Measured properties

Experiments find that ZrO2 (Fm-3m, fluorite) has a zone-centre LO phonon of 680 cm⁻¹.
Experiments find that ZnSe (F-43m, zincblende) has a zone-centre LO phonon of 246 cm⁻¹.
Experiment gives CuBr (F-43m, zincblende) a zone-centre LO phonon of 161 cm⁻¹.
Experiments find that GaN (298 K) has a zone-centre LO phonon of 744 cm⁻¹.
Experiments find that KBr (at 77 or 295 K) has a zone-centre LO phonon of 163 cm⁻¹.
Experiments find that ZnO (P63mc, wurtzite) has a zone-centre LO phonon of 590 cm⁻¹.
Experiment gives ZnS0.816Se0.184 (upper of two LO modes) a zone-centre LO phonon of 346 cm⁻¹.
Experiments find that NiO (Fm-3m, NaCl-type, black NiO, cation deficient, 298 K) has a zone-centre LO phonon of 560 cm⁻¹.
Experiments find that CdS0.015Se0.985 (E1, upper of two modes, in the basal plane) has a zone-centre LO phonon of 272 cm⁻¹.
Experiments find that TlCl has a zone-centre LO phonon of 159 cm⁻¹.
Experiment gives GaN (wurtzite, E1, extrapolated to 0 K, 0 K) a zone-centre LO phonon of 745 cm⁻¹.
Experiments find that RbI (at 5 K or lower, 5 K) has a zone-centre LO phonon of 105.5 cm⁻¹.